Values from experiment

| composition | reflectance [%], measured |
|---|---|
| HgCl2 (at 313000 nm, mercury lamp radiation) | 19.3 |